Measured properties

[measured] YRu1.1Sn3.1 (cubic, approximate composition): unit cell = a = 13.772 Å
[measured] GaOOH (α): unit cell = a = 4.51 Å, b = 9.75 Å, c = 2.965 Å
[measured] Ge2Sb2Te5 (Fm-3m, NaCl-type): unit cell = a = 6.001 Å
[measured] K2BaNi(NO2)6 (J2_1 or related cubic structure): unit cell = a = 10.69 Å
[measured] Ga0.65In0.35Sb: unit cell = a = 6.22 Å
[measured] CsAl2BP6O20 (non-MDO 4O polytype): unit cell = a = 11.815 Å, b = 26.63 Å, c = 10.042 Å
[measured] Mn3(B(OH)4)(PO4)(OH)2 (seamanite): unit cell = a = 7.81 Å, b = 15.11 Å, c = 6.69 Å
[measured] BaMnO3 (P63/mmc, β, hexagonal): unit cell = a = 5.669 Å, c = 9.375 Å
[measured] CaAl2Si4O12(H2O)6 (R-3m, chabazite): unit cell = c = 15.06 Å
[measured] Tl (Im-3m, bcc, high-temperature phase, above 230 C): unit cell = a = 3.874 Å
[measured] Ta2PdS6: unit cell = a = 9.96 Å, b = 3.271 Å, c = 11.696 Å
[measured] GaFeO3 (orthorhombic, Pc21n setting): unit cell = a = 8.73 Å, b = 9.37 Å, c = 5.07 Å
[measured] Cd: unit cell = a = 2.98 Å
[measured] KMg2H(PO4)2(H2O)15 (powder, triclinic cell): unit cell = a = 6.291 Å, b = 12.245 Å, c = 6.555 Å
[measured] KY(WO4)2 (monoclinic, I2/c setting): unit cell = a = 8.05 Å, b = 10.35 Å, c = 7.54 Å
[measured] Ni3P (I-4, powder, Ni3P type, 298 K): unit cell = c = 4.389 Å
[measured] Fe2CuS3 (orthorhombic): unit cell = a = 6.443 Å, b = 11.062 Å, c = 6.202 Å
[measured] Nb2O5 (monoclinic): unit cell = b = 3.824 Å, c = 19.37 Å
[measured] PtGa (P213, FeSi type (B20)): unit cell = a = 4.9 Å
[measured] K2NbOF5 (tetragonal): unit cell = a = 6.12 Å, c = 8.98 Å
[measured] RbCaH3 (Pm-3m, cubic perovskite, 298 K): unit cell = a = 4.547 Å
[measured] BaNaP3O9(H2O)3: unit cell = a = 7.067 Å, b = 9.071 Å, c = 9.906 Å
[measured] RhSi (B31): unit cell = b = 3.07 Å
[measured] Ce2Ir3Sb4 (polycrystal, annealed sample): unit cell = a = 16.182 Å, b = 4.563 Å, c = 10.968 Å
[measured] MgI2 (P-3m1, CdI2 type): unit cell = c = 6.877 Å
[measured] TiS2 (P-3m1, CdI2 type): unit cell = c = 5.7 Å
[measured] CuInTe2 (I-42d, chalcopyrite, 298 K): unit cell = a = 6.179 Å, c = 12.365 Å
[measured] Al(OH)3 (nordstrandite, triclinic cell): unit cell = a = 8.75 Å, b = 5.07 Å, c = 10.24 Å
[measured] GdCl3 (hexagonal): unit cell = a = 7.36 Å, c = 4.11 Å
[measured] AlH((UO2)(PO4))4(H2O)40 (P42/n, uranospathite): unit cell = a = 7 Å, c = 30.02 Å
[measured] Sm3NbO7 (pyrochlore-type cell, probably defect fluorite structure): unit cell = a = 10.72 Å
[measured] Na9(SO4)4(IO3) (hectorfloresite): unit cell = a = 18.775 Å, b = 6.936 Å, c = 14.239 Å